Reported measurements

compound & method & hole mobility [cm²/(V s)] \\
\hline
InP (Fe-doped, 300 K) & experiment & 150 \\
In0.98Mn0.02As (film, 2e+18 carriers per cm³, cyclotron mobility in high magnetic field, p-type, 298 K) & experiment & 480 \\
YBa2Cu3O7 (approximate, O7-delta, field parallel to c, in the basal plane, Hall, 100 K) & experiment & 34 \\
GaAs (film, 1.6e+18 carriers per cm³, p-type, MLE grown at 500 C, 257.3 nm laser irradiation, Hall) & experiment & 84 \\
Si (ultrapure sample, Hall, 300 K) & experiment & 370 \\
GaAs (Cd-implanted p-type layer, 1e15 cm-2 at 60 keV, annealed 800 C, residual defects, Hall, 300 K) & experiment & 130 \\
Sr0.95Na0.05CuSeF (film, 3.2e+20 carriers per cm³, p-type, PLD film deposited at 200 C, Hall) & experiment & 0.035 \\
GaAs (lightly doped, 300 K) & experiment & 400 \\
ZnSe (film, 4e+16 carriers per cm³, p-type, N-doped epilayer, Hall, 293 K) & experiment & 39.3 \\
ZnSiAs2 (8.2e+14 carriers per cm³, 298 K) & experiment & 100 \\
BP (F-43m, sphalerite, low-temperature, 298 K) & experiment & 70 \\
CdTe (near-intrinsic impurity level, 300 K) & experiment & 100 \\
Cs3Bi (β, cubic) & experiment & 350 \\
Ge (very pure, drift, 290 K) & experiment & 1900 \\
GaAs (very lightly doped limit, 300 K) & experiment & 400 \\
CdTe (approximate value, 300 K) & experiment & 80 \\
CdTe (highest value obtained, drift, 298 K) & experiment & 90 \\
InAs (zincblende, drift, 300 K) & experiment & 450 \\
CuInSe2 (300 K) & experiment & 10 \\
Se (amorphous, thermally activated, 0.14 eV, drift) & experiment & 0.1 \\
GaN (film, Mg-doped p-type, annealed at 850 C, peak mobility, Hall, 265 K) & experiment & 6.7 \\
GaAs (intrinsic, lattice-limited, 300 K) & experiment & 400 \\
CrSi2 (6.3e+20 carriers per cm³, hexagonal, in the basal plane, Hall, 300 K) & experiment & 18 \\
C (Fd-3m, film, diamond, B-doped homoepitaxial (100) film, highest reported, Hall, 290 K) & experiment & 1860 \\